When NdB6 (congruent) is measured, the melting point is 2450 °C.
When TiC (fcc) is measured, the melting point is 3140 °C.
Researchers measured Co (cubic) and found that its melting point is 1495 °C.
When Re (hcp) is measured, the melting point is 3180 °C.
Researchers measured Rh (ccp) and found that its melting point is 1960 °C.
Researchers measured Ta5Si3 (congruent) and found that its melting point is 2500 °C.
When La2C3 is measured, the melting point is 1430 °C.
Researchers measured Ru and found that its melting point is 2314 °C.
When GeS (orthorhombic) is measured, the melting point is 658 °C.
When Pt (rounded to nearest 10 C) is measured, the melting point is 1770 °C.
Researchers measured Nd2O3 and found that its melting point is 2271 °C.
When BeAl2O4 (chrysoberyl) is measured, the melting point is 1870 °C.
Researchers measured ThC1.90 and found that its melting point is 2640 °C.
Researchers measured FeCl3(H2O)6 (congruent, hydrate in water system) and found that its melting point is 37 °C.
Researchers measured HCN and found that its melting point is -14.2 °C.
Researchers measured WC (hexagonal) and found that its melting point is 2800 °C.
When Al (conductor material) is measured, the melting point is 657 °C.
Researchers measured Ni3Al (Pm-3m, L1_2, incongruent (peritectic)) and found that its melting point is 1395 °C.
Researchers measured Nd (Im-3m, bcc) and found that its melting point is 1021 °C.
When Th2S3 (orthorhombic) is measured, the melting point is 1950 °C.
When Rb2CdP2Se6 (monoclinic, congruent) is measured, the melting point is 720 °C.
When HfC (Fm-3m, NaCl type) is measured, the melting point is 3890 °C.
When PuO2(NO3)2(H2O)6 (hydrate) is measured, the melting point is 140 °C.
Researchers measured In2Cl4 and found that its melting point is 240 °C.